Experimental results

[lab-measured] TiB2 (hot hardness, 296 K): not stated hardness = 28 GPa
[lab-measured] ZrB2 (hot hardness, 1173 K): not stated hardness = 7 GPa
[lab-measured] HfB2 (hot hardness, 573 K): not stated hardness = 16 GPa
[lab-measured] TiB2 (ceramic, hot hardness, 1073 K): not stated hardness = 5.3 GPa